Experimental results

- Mn (complex cubic): Vickers hardness (experimental) 500 kgf/mm²